Values from experiment

formula & method & refractive index \\
\hline
Na0.702Ca0.298Al1.298Si2.702O8 (at 589 nm, plagioclase (oligoclase), low-temperature, least principal value) & experiment & 1.5439 \\
B (film, at 1000 nm, vacuum evaporated, 0.285 um thick) & experiment & 3.2 \\
MgCO3(H2O)5 (at 589 nm, lansfordite, natural crystals from Cogne, greatest principal value) & experiment & 1.508 \\
BaAl2Si2O8 (at 589 nm, celsian, single value for birefringent crystal) & experiment & 1.59 \\
MgAl2O4 (at 4000 nm, spinel, 295 K) & experiment & 1.633 \\
Al2O3 (film, at 600 nm, substrate at 40 C) & experiment & 1.59 \\
ZrSiO4 (at 589 nm, zircon, in the basal plane) & experiment & 1.92 \\
CdTe (at 20000 nm, cubic) & experiment & 2.6302 \\
K2GeF6 (at 589 nm, hexagonal, along c) & experiment & 1.381 \\
Th(SO4)2(H2O)8 (monoclinic) & experiment & 1.5168 \\
Ca5(PO4)3Cl (birefringence very weak) & experiment & 1.663 \\
Si3O6(H2O) (at 589 nm, silhydrite, average index) & experiment & 1.466 \\